Q: What density has been measured for Al2SiO5 (P-1, kyanite)?
A: 3.6 g/cm³.

Q: What density has been measured for Co (Fm-3m, α, Cu type)?
A: 8.8 g/cm³.

Task: give the experimental result for Pd3Pb2 (plumbopalladinite).
Answer: density 12 g/cm³

Q: What density has been measured for Mg1.89Si0.97H0.33O4 (Fd-3m, hydrous ringwoodite (γ))?
A: 3.5 g/cm³.

Task: give the experimental result for CsAl3Mo9P11O59 (hexagonal).
Answer: density 3.9 g/cm³

Q: What density has been measured for Cu(NO3)2(H2O)3?
A: 2.3 g/cm³.

Task: give the experimental result for Na2CO3(H2O)7 (293 K).
Answer: density 1.5 g/cm³

Q: What density has been measured for KTiMn2Fe2(PO4)4(OH)3(H2O)15 (matveevite, calculated from X-ray cell)?
A: 2.4 g/cm³.

Q: What density has been measured for Li2S (cubic)?
A: 1.7 g/cm³.

Q: What density has been measured for Ti3Al (DO19)?
A: 4.3 g/cm³.

Q: What density has been measured for Ca(ClO)2(Ca(OH)2)2?
A: 2.1 g/cm³.

Q: What density has been measured for Al6(PO4)4(OH)6(H2O)11 (kobokoboite, triclinic)?
A: 2.2 g/cm³.

Q: What density has been measured for MgAl2O4 (Fd-3m, spinel)?
A: 3.6 g/cm³.

Q: What density has been measured for SnO (romarchite)?
A: 6.5 g/cm³.

Q: What density has been measured for CoP (rhombic)?
A: 6.2 g/cm³.

Task: give the experimental result for Al (polycrystal, recrystallised wire, 298 K).
Answer: density 2.7 g/cm³